| composition | diffusion coefficient [cm²/s], measured |
|---|---|
| Pb (initial concentration 1 at% Cd, for Cd, 440 K) | 4.6e-11 |
| PbTe (tracer, Pb saturated, for Pb, 973 K) | 3.6e-11 |
| Si (approximate value, for Ce, 1323 K) | 3.9e-13 |
| Fe (Fm-3m, γ (fcc), <1.9 wt% Si, for Si, 1479 K) | 4e-10 |
| Si (for Li, 298 K) | 2e-14 |
| FeO (polycrystal, tracer, O/Fe = 1.087, H2O-H2 atmosphere, for Fe, 1256 K) | 7e-08 |
| Ge (intrinsic carrier density (n = ni), for Sn, 1073 K) | 1.5e-12 |
| Si (polycrystal, effective value in polysilicon, retarded by grain-boundary trapping, approximate, for H, 623 K) | 5e-13 |